Researchers measured BiFeO3 (Bi 4f7/2, lightly Gd-doped sample, for Bi) and found that its core-level binding energy is 158.5 eV.

When CdTe (film, Te 3d5/2, relative to valence band maximum, for Te) is measured, the core-level binding energy is 571.76 eV.

When B2O (tetragonal, 1s, higher of two components, for B) is measured, the core-level binding energy is 188.62 eV.

When Zn (3p1/2, relative to vacuum level (work function added), for Zn) is measured, the core-level binding energy is 95.61 eV.

When Sc (L1 (2s), relative to Fermi level, for Sc) is measured, the core-level binding energy is 496.4 eV.

When Ni30Au70 (4f5/2, for Au) is measured, the core-level binding energy is 87.3 eV.

Researchers measured Er (5p3/2, for Er) and found that its core-level binding energy is 24.7 eV.

Researchers measured LiAlSi2O6 (spodumene, lattice oxygen peak, approximate position, for O) and found that its core-level binding energy is 531.7 eV.

When Sm2O3 (5s, for Sm) is measured, the core-level binding energy is 40 eV.

Researchers measured CdS (P63mc, film, wurtzite, 3d5/2, for Cd) and found that its core-level binding energy is 405 eV.

Researchers measured ZnO (P63mc, film, wurtzite, 2p1/2, for Zn) and found that its core-level binding energy is 1044.2 eV.

Researchers measured Er (5s, for Er) and found that its core-level binding energy is 50.6 eV.

Researchers measured Sb (3d3/2, for Sb) and found that its core-level binding energy is 537.5 eV.

Researchers measured Sb (3p3/2, for Sb) and found that its core-level binding energy is 766.3 eV.

Researchers measured TiO2 (P42/mnm, rutile, 2p1/2, Ti4+, for Ti) and found that its core-level binding energy is 464 eV.

When KI (4s, for I) is measured, the core-level binding energy is 185 eV.